Experiment gives Be3Al2Si6O18 (beryl, 273 to 373 K) a volume thermal expansion coefficient of 1.05 10⁻⁶/K.